{"formula": "CdS (at 633 nm, hexagonal (6mm), r33, clamped)", "source": "experimental", "Pockels coefficient [pm/V]": 2.4}